Values from experiment

formula, source, melting point [°C]
"SO3 (asbestos-like, stable)", experimental, 62.2
"Zn(NO3)2(H2O)6 (congruent, hydrate)", experimental, 36.4
AuSn (NiAs type), experimental, 418
Cr3Pd2, experimental, 1398
CuCl2 (β), experimental, 598
Mg2Cu3Si, experimental, 927
HfN (approximate value), experimental, 3300
TlReO4, experimental, 525
CeSi2, experimental, 1620
Ce2S3 (cubic), experimental, 1890
SeO2 (tetragonal), experimental, 360
BiSb, experimental, 475